composition, source, density [g/cm³]
"V (cubic, 298 K)", experimental, 6